Experimental results

## GaP (at 590 nm, 297.65 K)
Experimental results
refractive index: 3.3675

## Na4B10O17(H2O)5 (at 589 nm, nasinite, orthorhombic)
Experimental results
refractive index: 1.512